InP (400 K) | experimental | linear thermal expansion coefficient 4.5 10⁻⁶/K
Bi4Ge3O12 | experimental | linear thermal expansion coefficient 7 10⁻⁶/K
HfC (cubic, 293 to 1273 K) | experimental | linear thermal expansion coefficient 5.6 10⁻⁶/K
TiNi (Pm-3m, B2 austenite) | experimental | linear thermal expansion coefficient 10 10⁻⁶/K